{"formula": "CeRh1.2Ru0.8Si2", "source": "measured", "magnetic order": "antiferromagnetic"}
{"formula": "Gd5Ge2(Si0.77Sn0.23)2 (Pnma, polycrystal, Gd5Si4 type, orthorhombic type I)", "source": "measured", "magnetic order": "ferromagnetic"}
{"formula": "Mn2SiS4", "source": "measured", "magnetic order": "antiferromagnetic"}
{"formula": "Ru2FeSi (Heusler, L21/B2, cone spiral structure)", "source": "measured", "magnetic order": "antiferromagnetic"}
{"formula": "Ho (conical helix with net moment along c)", "source": "measured", "magnetic order": "ferromagnetic"}
{"formula": "SrTi0.6Co0.4O3 (film, nominal composition, oxygen-deficient film, 300 K)", "source": "measured", "magnetic order": "ferromagnetic"}
{"formula": "HoGaO3 (orthorhombic)", "source": "measured", "magnetic order": "antiferromagnetic"}
{"formula": "MnTe2 (pyrite)", "source": "measured", "magnetic order": "antiferromagnetic"}
{"formula": "CeAuAl3 (I4mm, BaNiSn3 type)", "source": "measured", "magnetic order": "antiferromagnetic"}
{"formula": "(NH4)2CrCl4", "source": "measured", "magnetic order": "ferromagnetic"}
{"formula": "BiFeO3 (rhombohedral perovskite)", "source": "measured", "magnetic order": "antiferromagnetic"}
{"formula": "Dy2Ir2O7 (Fd-3m, pyrochlore)", "source": "measured", "magnetic order": "antiferromagnetic"}
{"formula": "EuTe (Fm-3m, NaCl type, propagation vector (1/2,1/2,1/2))", "source": "measured", "magnetic order": "antiferromagnetic"}
{"formula": "Sr2CoMoO6 (B-site ordered perovskite)", "source": "measured", "magnetic order": "antiferromagnetic"}
{"formula": "PrH2 (Fm-3m, fluorite type)", "source": "measured", "magnetic order": "antiferromagnetic"}
{"formula": "USb0.9Te0.1 (++- sequence, k=2/3)", "source": "measured", "magnetic order": "ferrimagnetic"}
{"formula": "Mn3Ge (hexagonal, triangular)", "source": "measured", "magnetic order": "antiferromagnetic"}
{"formula": "Na2Co3(OH)2(VO4)2", "source": "measured", "magnetic order": "antiferromagnetic"}
{"formula": "Pb2CoTaO6 (perovskite)", "source": "measured", "magnetic order": "antiferromagnetic"}
{"formula": "FeCl2 (R-3m, A-type)", "source": "measured", "magnetic order": "antiferromagnetic"}
{"formula": "Mn54.5Ga45.5 (P4/mmm, L1_0)", "source": "measured", "magnetic order": "ferromagnetic"}
{"formula": "NaCrSe2 (rhombohedral)", "source": "measured", "magnetic order": "antiferromagnetic"}
{"formula": "TbCo2B2", "source": "measured", "magnetic order": "antiferromagnetic"}
{"formula": "MnI2 (P-3m1, CdI2 type)", "source": "measured", "magnetic order": "antiferromagnetic"}